Values from experiment

In the laboratory, K6Mo7O22(O2)2(H2O)10 (not fully stoichiometric, P21/c setting) shows a unit cell of a = 16.63 Å, b = 10.54 Å, c = 19.7 Å.

In the laboratory, Eu2CoMnO6 (double perovskite) shows a unit cell of a = 5.34 Å, b = 5.59 Å, c = 7.6 Å.

According to lab measurements, NbSe2 (4Hd) has a unit cell of a = 3.48 Å, c = 25.45 Å.

In the laboratory, Co2CrIn (298 K) shows a unit cell of a = 6.06 Å.

According to lab measurements, (H3O)0.68Pb0.32Fe2.86(SO4)1.69(AsO4)0.31(OH)5.59(H2O)0.41 (powder, jarosite) has a unit cell of a = 7.34 Å, c = 16.92 Å.

In the laboratory, CoRh2S4 (Fd-3m, spinel) shows a unit cell of a = 9.8 Å.

In the laboratory, YBaSrCu3O7 (nominal composition) shows a unit cell of c = 11.5 Å.

In the laboratory, Nb3Os (Pm-3n, A15) shows a unit cell of a = 5.12 Å.

According to lab measurements, Tb2Mg3Zn3 (cubic) has a unit cell of a = 6.84 Å.

In the laboratory, Ag2MoO4 (Fd-3m, spinel) shows a unit cell of a = 9.26 Å.

According to lab measurements, Ni0.97Co0.03Sb0.91As0.1Bi0.01S0.98 (arsenian ullmannite, triclinic, pseudo-cubic cell) has a unit cell of a = 5.89 Å, b = 5.89 Å, c = 5.89 Å.

In the laboratory, PbMn0.5Nb0.5O3 (perovskite, monoclinic, nearly cubic, a≈b≈c, 298 K) shows a unit cell of a = 4.01 Å, b = 4.01 Å, c = 4.01 Å.

In the laboratory, TiAs (P63/mmc, α, γ'-MoC type, at 45 at.% Ti) shows a unit cell of a = 3.65 Å.

In the laboratory, Li7Zn18 (hexagonal) shows a unit cell of a = 4.36 Å, c = 2.51 Å.

According to lab measurements, V2GeC (P63/mmc, Cr2AlC type) has a unit cell of a = 3 Å, c = 12.25 Å.

According to lab measurements, PrB6 (cubic) has a unit cell of a = 4.13 Å.

According to lab measurements, Pb0.56La0.3TiO3 (cubic cell) has a unit cell of a = 3.92 Å.

According to lab measurements, Rh3Si4 (Rh3Si4 type) has a unit cell of a = 18.81 Å, b = 3.61 Å, c = 5.81 Å.

According to lab measurements, NaNbO3 (ilmenite) has a unit cell of a = 5.33 Å.

In the laboratory, CdCs2(PO3)4 shows a unit cell of a = 11.65 Å, b = 13.44 Å, c = 8.01 Å.

According to lab measurements, Ba5Ru3Na2O14 (P-62c, 10H perovskite) has a unit cell of a = 5.93 Å, c = 24.4 Å.

In the laboratory, Li3PO4 (high-temperature form, orthorhombic) shows a unit cell of a = 6.12 Å, b = 10.47 Å, c = 4.92 Å.

In the laboratory, Pb3.3Bi1.8S6 (xilingolite) shows a unit cell of a = 13.65 Å, b = 4.08 Å, c = 20.68 Å.

According to lab measurements, ZrC (Fm-3m, NaCl type (B1)) has a unit cell of a = 4.69 Å.